Values from experiment

| compound | thermal conductivity [W/(m K)], measured |
|---|---|
| Pb0.99Cd0.01Se (8.4e+19 carriers per cm³, face-centred cubic, lattice part, n-type, 1% Sb-doped, 298 K) | 2.29 |
| K0.67Sn4.67Bi11.33Se22 (approximate value, n-type) | 1.5 |
| TaC (537 K) | 40.7 |
| Gd (300 K) | 10.6 |
| TiO2 (P42/mnm, ceramic, rutile) | 11 |
| SiC (ceramic, DSSiC grade, 293 K) | 150 |
| Au (273 K) | 311.4 |
| TiC | 35 |
| Si3N4 (ceramic, sintered with YF3-MgO additives, annealed at 1850 C) | 75 |
| Cu0.55Ni0.45 (nominal 55Cu-45Ni alloy, 295 K) | 23 |
| Bi (film, thin film) | 5.2 |
| La2(Zr0.7Ce0.3)2O7 (1173 K) | 1.1 |
| CaWO4 (tetragonal) | 4 |
| U (673 K) | 33.9 |
| H2 (solid, para-hydrogen, solid at melting point, 13.803 K) | 0.9 |
| C (Fd-3m, diamond, type IIa) | 2400 |
| MoS2 (film, 20 nm thick, reduced by thickness, along c, 298 K) | 0.9 |
| SiC (773 K) | 64.4 |
| Si3N4 (ceramic, hot-pressed, 0% open porosity, 373 K) | 40 |
| SiO2 (amorphous, 800 K) | 2.17 |
| Fe (373 K) | 67 |
| BeB6 (293 K) | 46.8 |
| Sn (I41/amd, β (white tin, body-centred tetragonal), 373 K) | 60.7 |
| Al2O3 (ceramic, technical ceramic, density 3.85 g/cm3, 293 K) | 28 |